Laboratory data

## Na3AlF6
Experimental results
breakdown field: 1 MV/cm

## Si (cubic, 298 K)
Experimental results
breakdown field: 0.4 MV/cm

## Al2O3 (film, ALD film on GaAs)
Experimental results
breakdown field: 10 MV/cm

## KI (along [100], 298 K)
Experimental results
breakdown field: 0.57 MV/cm

## Si (doping concentration 1e17 cm-3)
Experimental results
breakdown field: 0.3 MV/cm

## CaTiO3 (ceramic, capacitor ceramic)
Experimental results
breakdown field: 0.22 MV/cm

## ZrO2 (film, reactively sputtered film)
Experimental results
breakdown field: 4 MV/cm

## Si (1e+17 carriers per cm³, n-type, donor density about 1e17 cm-3)
Experimental results
breakdown field: 0.61 MV/cm